Q: What density has been measured for BaI2(H2O)2 (C2/c)?
A: 4.205 g/cm³.

Task: give the experimental result for NaCa2Si3O8(OH) (P-1, pectolite, calculated from unit cell).
Answer: density 2.876 g/cm³